Experimental results

compound	static permittivity (measured)
C (diamond, CVD diamond)	5.7
NH4H2PO4 (unclamped, along c)	15